Reported measurements

[measured] ZrSi2 (orthorhombic): formation enthalpy = -159.5 kJ/mol
[measured] Ca2P2O7 (298 K): formation enthalpy = -3333.4 kJ/mol
[measured] CrO2 (298 K): formation enthalpy = -598 kJ/mol
[measured] B2O3 (hexagonal): formation enthalpy = -1272 kJ/mol
[measured] CaO: formation enthalpy = -633.1 kJ/mol
[measured] CaSO4 (anhydrite, 298 K): formation enthalpy = -1435 kJ/mol
[measured] In(OH)3 (298 K): formation enthalpy = -895 kJ/mol
[measured] LaI3 (298 K): formation enthalpy = -699 kJ/mol
[measured] NaF (298 K): formation enthalpy = -574 kJ/mol
[measured] Ni0.3Pt0.7 (solid solution from solid elements, 298 K): formation enthalpy = -7.238 kJ/mol
[measured] K3IrCl6: formation enthalpy = -1565 kJ/mol
[measured] SiO2 (cristobalite, 298 K): formation enthalpy = -904.7 kJ/mol
[measured] HgCl2 (orthorhombic): formation enthalpy = -224.3 kJ/mol
[measured] ReO2 (monoclinic, 298 K): formation enthalpy = -432.6 kJ/mol
[measured] Mn2SiO4 (tephroite, 298 K): formation enthalpy = -1725 kJ/mol
[measured] Zn(OH)2 (β, 298 K): formation enthalpy = -641.9 kJ/mol
[measured] MnAs (hexagonal, 298 K): formation enthalpy = -57 kJ/mol
[measured] K2IrCl6 (298 K): formation enthalpy = -1197 kJ/mol
[measured] C (Fd-3m, diamond, 298 K): formation enthalpy = 1.883 kJ/mol
[measured] W5Si3 (298 K): formation enthalpy = -195 kJ/mol
[measured] BaH2 (orthorhombic): formation enthalpy = -190 kJ/mol
[measured] NiSb (NiAs type, 298 K): formation enthalpy = -66.2 kJ/mol
[measured] Ba2MgNpO6 (298.15 K): formation enthalpy = -3096.9 kJ/mol
[measured] NiCO3 (hexagonal, 298 K): formation enthalpy = -696.2 kJ/mol
[measured] UAl2 (cubic, 298 K): formation enthalpy = -98.7 kJ/mol
[measured] BeCl2 (298 K): formation enthalpy = -502 kJ/mol
[measured] HfC0.94 (cubic): formation enthalpy = -219 kJ/mol
[measured] MgCr2O4 (298 K): formation enthalpy = -1778 kJ/mol
[measured] V3Sn (cubic, 298 K): formation enthalpy = -66.9 kJ/mol
[measured] CoI2 (CdI2 type): formation enthalpy = -89 kJ/mol
[measured] HgSO4: formation enthalpy = -708 kJ/mol
[measured] VCl3 (R-3, 298 K): formation enthalpy = -573 kJ/mol